Table 4. Band gap of some solids
Material	$E_g$ (eV)
P (black)	0.3
PdPS	1.4